Reported measurements

compound	bulk modulus (experimental) [GPa]
UO2 (uraninite, adiabatic, 298 K)	209
U (Cmcm, α)	125
Si	99
PbTe (cubic, 298 K)	39
SiC (Birch-Murnaghan fit to 68.4 GPa with K0' = 4)	230.2
HgO	44
Ni	194.6
KCl0.618Br0.382 (adiabatic, 373 K)	16.47